Measured properties

Measurements on CeAs yield a Néel temperature of 7.5 K. Measurements on GdMnO3 (orthorhombic, Mn moments, incommensurate order, for Mn) yield a Néel temperature of 43 K.